Reported measurements

Measurements on Si (iron-related level other than FeB pair, approximate, for Fe) yield a defect level above the valence band of 0.4 eV.